| compound | Néel temperature [K], experimental |
|---|---|
| NiO (film, 10 monolayer (100) film on MgO(100), below bulk) | 430 |
| HoMnO3 | 76 |
| YBa2Cu3O6.18 (P4/mmm) | 368 |
| MnF2 (P42/mnm, rutile) | 67.46 |